Laboratory data

By experiment, one obtains for FeS2 (pyrite, mean over range, 288 to 371 K) a heat capacity of 68.4 J/(mol K). Measurements on Zn (technically pure, 298 K) yield a heat capacity of 25 J/(mol K).